Measured properties

FeZn13 (ξ, monoclinic) | lab-measured | unit cell b = 7.61 Å, c = 5.1 Å
Y2Ba4Cu7O15 | lab-measured | unit cell a = 3.842 Å, b = 3.881 Å, c = 50.5 Å
EuEr2S4 (CaFe2O4 type) | lab-measured | unit cell a = 11.874 Å
Eu(Ti0.5W0.5)O4 (I41/a, scheelite) | lab-measured | unit cell a = 5.178 Å, c = 11.199 Å
Ti0.575Rh0.425 (Pm-3m, CsCl type) | lab-measured | unit cell a = 3.1 Å
SiC (27H) | lab-measured | unit cell a = 3.079 Å, c = 67.996 Å
Si (Fd-3m, diamond, 300 K) | lab-measured | unit cell a = 5.43 Å
AgI (P63mc, β, wurtzite, 298 K) | lab-measured | unit cell a = 4.593 Å
Na2Ga2GeS6 (orthorhombic) | lab-measured | unit cell b = 22.73 Å
Li2Ti(S2O7)3 (R-3) | lab-measured | unit cell a = 14.675 Å, c = 37.899 Å
PbTiO3 (P4mm, tetragonal, 298 K) | lab-measured | unit cell a = 3.905 Å, c = 4.152 Å
NbC (γ, fcc (rock-salt)) | lab-measured | unit cell a = 4.461 Å
Cu (613.7 K) | lab-measured | unit cell a = 3.635 Å
Er0.917Ni4.09B (P6/mmm, 298 K) | lab-measured | unit cell a = 14.84 Å, c = 6.919 Å
Y3C (Fe4N type) | lab-measured | unit cell a = 5.102 Å
Ba2P4O8S4(H2O)10 | lab-measured | unit cell a = 8.6 Å, b = 8.904 Å, c = 9.234 Å
Fe (Fm-3m, γ (fcc), 1370 K) | lab-measured | unit cell a = 3.64 Å
K4(UO2)(PO4)2 (P42/nmc) | lab-measured | unit cell a = 6.985 Å, c = 11.865 Å
Pb2GeS4 (α, monoclinic) | lab-measured | unit cell c = 10.876 Å
RbCaF3 (Pm-3m, cubic perovskite) | lab-measured | unit cell a = 4.445 Å
Ba2NH (rocksalt-based) | lab-measured | unit cell a = 5.86 Å
NiFe2O4 (Fd-3m, spinel) | lab-measured | unit cell a = 8.325 Å
Nb0.329Ni0.138Al0.533 (P63/mmc, polycrystal, MgZn2-type Laves) | lab-measured | unit cell a = 4.989 Å, c = 8.297 Å
SrUO4 (β) | lab-measured | unit cell a = 5.492 Å, b = 7.976 Å, c = 8.127 Å
MnSi | lab-measured | unit cell a = 4.56 Å
Ca(In0.5Ta0.5)O3 (monoclinic) | lab-measured | unit cell a = 3.97 Å, b = 3.96 Å, c = 3.97 Å
KTa(P2O7)(PO3)2 | lab-measured | unit cell a = 7.045 Å, b = 8.402 Å, c = 17.494 Å
Ba(In0.5Pa0.5)O3 (Fm-3m, (NH4)3FeF6 type ordered perovskite) | lab-measured | unit cell a = 8.596 Å
IrSn (P63/mmc, B8_1) | lab-measured | unit cell a = 3.98 Å
CrN (film, fcc) | lab-measured | unit cell a = 4.14 Å
Mg2SiO4 (forsterite (α)) | lab-measured | unit cell a = 4.755 Å, b = 10.198 Å, c = 5.982 Å
Ba8Cu5Si6Ge35 (Pm-3n, type-I clathrate, 298 K) | lab-measured | unit cell a = 10.61 Å